[lab-measured] LiCl: formation enthalpy = -408.1 kJ/mol
[lab-measured] SiO2 (298 K): formation enthalpy = -910.7 kJ/mol
[lab-measured] RbClO3 (298.15 K): formation enthalpy = -392.3 kJ/mol
[lab-measured] Mn7C3 (298 K): formation enthalpy = -110.88 kJ/mol
[lab-measured] Bi2Te3 (trigonal): formation enthalpy = -79 kJ/mol
[lab-measured] (Ba0.065Sr0.175Ca0.585K0.132Na0.383)Al2.165Si6.835O18(H2O)6 (heulandite, 298.15 K): formation enthalpy = -10491 kJ/mol
[lab-measured] LiI(H2O)2 (298 K): formation enthalpy = -891 kJ/mol
[lab-measured] Ti5Si3 (298 K): formation enthalpy = -580.3 kJ/mol
[lab-measured] In2O3 (cubic, 298 K): formation enthalpy = -926 kJ/mol
[lab-measured] SrO: formation enthalpy = -589 kJ/mol
[lab-measured] SiO2 (α-cristobalite, 298 K): formation enthalpy = -909.48 kJ/mol
[lab-measured] NiSi2: formation enthalpy = -87.7 kJ/mol
[lab-measured] HgSe (α, third-law value, 298.15 K): formation enthalpy = -55 kJ/mol
[lab-measured] Na2SO4(H2O)10 (298 K): formation enthalpy = -4327.3 kJ/mol
[lab-measured] BaF2 (298 K): formation enthalpy = -1207.6 kJ/mol
[lab-measured] Sc2O3: formation enthalpy = -1870 kJ/mol